## TiBr4 (cubic)
Experimental results
unit cell: a = 11.3 Å

## FeSi2 (tetragonal)
Experimental results
unit cell: a = 2.7 Å, c = 5.11 Å